Measured properties

[lab-measured] K0.46Na0.46Ag0.08Nb0.92Ta0.08O3 (ceramic, perovskite): piezoelectric coefficient d33 = 183 pC/N
[lab-measured] SrBi2Nb2O9 (ceramic): piezoelectric coefficient d33 = 27 pC/N
[lab-measured] (Na0.473K0.473Li0.04Nb0.883Ta0.05Sb0.06O3)(SrTiO3)0.007 (ceramic, coexisting orthorhombic and tetragonal phases): piezoelectric coefficient d33 = 650 pC/N
[lab-measured] PbZr0.52Ti0.48O3 (ceramic): piezoelectric coefficient d33 = 374 pC/N
[lab-measured] K0.45Na0.45Li0.05Ag0.05Nb0.95Ta0.05O3 (ceramic, perovskite, poled ceramic, 298 K): piezoelectric coefficient d33 = 190 pC/N
[lab-measured] PbTiO3 (tetragonal perovskite, single-domain, 298 K): piezoelectric coefficient d33 = 160 pC/N
[lab-measured] LiNbO3: piezoelectric coefficient d33 = 8.69 pC/N
[lab-measured] BaTiO3 (ceramic, perovskite, tetragonal, poled): piezoelectric coefficient d33 = 190 pC/N
[lab-measured] Pb(Zn0.3067Nb0.6133Ti0.08)O3 (rhombohedral perovskite, poled along measurement direction, along [001]): piezoelectric coefficient d33 = 2200 pC/N
[lab-measured] Ba0.9Ca0.1Ti0.85Zr0.15O3 (ceramic): piezoelectric coefficient d33 = 540 pC/N
[lab-measured] BaTiO3 (ceramic, microwave sintered from hydrothermal powder, grain size 2.5 um, highest value): piezoelectric coefficient d33 = 350 pC/N
[lab-measured] CaBi4Ti3.95Nb0.05O15 (with 0.2 wt% MnO2 added): piezoelectric coefficient d33 = 23 pC/N
[lab-measured] K0.40Na0.60Ta0.41Nb0.59O3 (along [100]): piezoelectric coefficient d33 = 560 pC/N
[lab-measured] Pb0.95Sr0.05(Zn0.333Nb0.667)0.2(Zr0.5Ti0.5)0.8O3 (ceramic, poled ceramic, tetragonal and rhombohedral phases coexist): piezoelectric coefficient d33 = 465 pC/N
[lab-measured] K0.5Na0.5Ta0.37Nb0.63O3 (poled at 1500 V/mm, 298 K): piezoelectric coefficient d33 = 42 pC/N
[lab-measured] K0.48Na0.48Li0.04Nb0.8Ta0.2O3 (ceramic, sintered at 1178 °C): piezoelectric coefficient d33 = 165 pC/N
[lab-measured] K0.44Na0.52Li0.04Nb0.76Ta0.2Sb0.04O3 (ceramic): piezoelectric coefficient d33 = 253 pC/N
[lab-measured] Bi0.5Pb0.5Sc0.25Co0.25Ti0.5O3 (ceramic, perovskite): piezoelectric coefficient d33 = 282 pC/N
[lab-measured] Na0.5K0.5NbO3 (ceramic, orthorhombic perovskite, hot pressed, poled): piezoelectric coefficient d33 = 160 pC/N
[lab-measured] (BiFeO3)0.71(BaTiO3)0.29 (ceramic): piezoelectric coefficient d33 = 75 pC/N
[lab-measured] Ba0.85Ca0.15Ti0.9Zr0.1O3: piezoelectric coefficient d33 = 572 pC/N
[lab-measured] PbNb2O6 (ceramic, poled, low signal, 298 K): piezoelectric coefficient d33 = 85 pC/N
[lab-measured] (Bi0.5Na0.5TiO3)0.85(Bi0.5K0.5TiO3)0.12(BaTiO3)0.03: piezoelectric coefficient d33 = 149 pC/N
[lab-measured] AlN (film, effective d33,f of substrate-clamped film): piezoelectric coefficient d33 = 3.9 pC/N